By experiment, one obtains for SnI4 (at 589 nm, cubic) a refractive index of 2.106.

By experiment, one obtains for CaSO4 (Cmcm, at 589 nm, anhydrite, middle principal value, 291 K) a refractive index of 1.5755.